Reported measurements

compound, source, work function [eV]
Pt ((210) face), measured, 5.1